Reported measurements

According to lab measurements, Hg0.7Cr0.3Sr2CuO4.15 (powder, 1201) has a unit cell of a = 3.845 Å, c = 8.683 Å.
In the laboratory, Zn2Fe(PO4)2(H2O)4 (phosphophyllite) shows a unit cell of a = 10.378 Å, b = 5.084 Å, c = 10.553 Å.